- Si (for vacancy-oxygen complex): defect level below the conduction band (measured) 0.2 eV